Reported measurements

By experiment, one obtains for GaSb (F-43m, zincblende, direct, 298 K) a band gap of 0.67 eV.